formula, source, unit cell
"AlTaO4 (P42/mnm, powder, rutile type)", experimental, "a = 4.568 Å, c = 2.964 Å"
MoCl4 (P-31c), experimental, "a = 6.06 Å, c = 11.67 Å"
"CaLi2 (powder, hexagonal)", experimental, "a = 6.313 Å, c = 10.28 Å"
MoC (hexagonal), experimental, "a = 2.932 Å, c = 10.97 Å"
"Ca2Al2SiO7(H2O)8 (strätlingite, natural mineral)", experimental, "a = 5.737 Å, c = 37.59 Å"
"Al3Ti (I4/mmm, tetragonal)", experimental, a = 3.849 Å
"Li4Ti5O12 (Fd-3m, spinel)", experimental, a = 8.352 Å
ZnSO4 (orthorhombic), experimental, "a = 8.58 Å, b = 6.73 Å, c = 4.77 Å"
"LaVO3 (perovskite, pseudocubic cell)", experimental, a = 3.91 Å
(Ni0.70Mn0.30)3(PO4)2 (sarcopside), experimental, "a = 10.267 Å, b = 4.726 Å, c = 5.961 Å"
CuCrO4 (orthorhombic), experimental, "a = 5.437 Å, b = 8.943 Å, c = 5.89 Å"
ZrSi2 (orthorhombic), experimental, b = 14.69 Å
"WB (β, CrB type, orthorhombic, axis setting with c longest)", experimental, "a = 3.07 Å, c = 8.46 Å"
"IrPb (P63/mmc, B8)", experimental, "a = 3.99 Å, c = 5.56 Å"
"AgInS2 (orthorhombic, pseudowurtzite, quenched from slightly below melting point, 298 K)", experimental, "a = 7 Å, b = 8.28 Å, c = 6.7 Å"
Cr3O4 (tetragonal), experimental, c = 7.5 Å